The bandgap is 0 eV for KCu₄S₂Te and 1.4 eV for HgCr₂S₄.